Experimental results

- Rb2O3 (298 K): formation enthalpy (experimental) -508.7 kJ/mol
- MgSeO4(H2O)1 (298 K): formation enthalpy (experimental) -1294.4 kJ/mol
- ZrI2: formation enthalpy (experimental) -280 kJ/mol
- POBr3: formation enthalpy (experimental) -459 kJ/mol
- Na4UO5 (298.15 K): formation enthalpy (experimental) -2457 kJ/mol
- Ni31Si12: formation enthalpy (experimental) -1850 kJ/mol
- WCl5 (from gas enthalpy less sublimation heat, uncertainty 41.8, 298.15 K): formation enthalpy (experimental) -512.96 kJ/mol
- Fe0.945O (cubic, 298 K): formation enthalpy (experimental) -263 kJ/mol
- KClO3 (298 K): formation enthalpy (experimental) -391.2 kJ/mol
- PbO2 (298 K): formation enthalpy (experimental) -277 kJ/mol
- Cr2O3 (298 K): formation enthalpy (experimental) -1130 kJ/mol
- ZnBr2 (298 K): formation enthalpy (experimental) -328 kJ/mol
- MoSi2 (I4/mmm, tetragonal, 298 K): formation enthalpy (experimental) -134 kJ/mol
- Mg2Pb: formation enthalpy (experimental) -53 kJ/mol
- HfO2 (monoclinic): formation enthalpy (experimental) -1145 kJ/mol
- ZrSiO4 (298 K): formation enthalpy (experimental) -2036 kJ/mol
- Ca3Al2Si3O12 (298 K): formation enthalpy (experimental) -6646 kJ/mol
- YbF3 (298 K): formation enthalpy (experimental) -1573 kJ/mol
- HgSe (F-43m, sphalerite): formation enthalpy (experimental) -58.6 kJ/mol
- PBr5 (298 K): formation enthalpy (experimental) -270 kJ/mol
- CsI (Pm-3m, CsCl type): formation enthalpy (experimental) -347 kJ/mol
- MgSeO4 (298 K): formation enthalpy (experimental) -968.51 kJ/mol
- CsF (Fm-3m, B1, 298 K): formation enthalpy (experimental) -530.8 kJ/mol
- Ca3Hg2 (298 K): formation enthalpy (experimental) -239 kJ/mol